GaN (film, deep acceptor, electron trap after 2 MeV proton irradiation, for N interstitial) was studied experimentally, and its defect level below the conduction band equals 0.95 eV.
As measured, Si (DLTS peak E260, for titanium-hydrogen complex) is found to have a defect level below the conduction band of 0.57 eV.